Values from experiment

Task: give the experimental result for MoO2 (monoclinic).
Answer: density 6.44 g/cm³

Q: What density has been measured for H2O (ice IX, metastable at atmospheric pressure, 110 K)?
A: 1.16 g/cm³.

Task: give the experimental result for SiC (ceramic, hot-pressed).
Answer: density 3.217 g/cm³

Q: What density has been measured for Fe2TiO5 (C2/c, monoclinic, V3O5 type, directly measured density, not X-ray)?
A: 4.81 g/cm³.

Q: What density has been measured for Cu2GeSe3 (diamond type, calculated from lattice constant)?
A: 5.65 g/cm³.

Q: What density has been measured for ZnFe(SO4)2(OH)(H2O)4 (P21/m, chaidamuite, calculated from X-ray cell)?
A: 2.72 g/cm³.

Q: What density has been measured for H2(UO2)2(AsO4)2(H2O)8 (troegerite)?
A: 3.55 g/cm³.

Task: give the experimental result for Zn3(PO4)2(H2O)4 (β-hopeite).
Answer: density 3.03 g/cm³

Q: What density has been measured for NaF (4 K)?
A: 2.85 g/cm³.

Task: give the experimental result for B4C (ceramic, sintered).
Answer: density 2.52 g/cm³

Q: What density has been measured for Pb2Nb2Se4O15 (monoclinic, calculated from X-ray cell)?
A: 5.403 g/cm³.

Task: give the experimental result for C (lower of two allotrope values, 293 K).
Answer: density 2.3 g/cm³

Task: give the experimental result for ZnFe2O4 (franklinite).
Answer: density 5.2 g/cm³

Task: give the experimental result for Pb5(VO4)3Cl (vanadinite, specific gravity of natural mineral).
Answer: density 6.88 g/cm³

Q: What density has been measured for Ti2S?
A: 4.6 g/cm³.

Q: What density has been measured for CaAl2Si2O8(H2O)4 (gismondine)?
A: 2.22 g/cm³.

Task: give the experimental result for Cr2S3 (hexagonal, 298 K).
Answer: density 3.8 g/cm³

Q: What density has been measured for Na2Li10MnNb12O38(H2O)44 (trigonal, 300 K)?
A: 2.4 g/cm³.

Task: give the experimental result for LaF3.
Answer: density 5.93 g/cm³

Task: give the experimental result for Zn (approximate average value, 277 K).
Answer: density 7.1 g/cm³

Task: give the experimental result for Fe40Ni38Mo4B18 (amorphous).
Answer: density 8.02 g/cm³

Q: What density has been measured for Fe2SiO4 (fayalite, 293 K)?
A: 4.35 g/cm³.

Q: What density has been measured for SiO2 (P41212, α-cristobalite, 473 K)?
A: 2.302 g/cm³.

Task: give the experimental result for V2O3.
Answer: density 4.98 g/cm³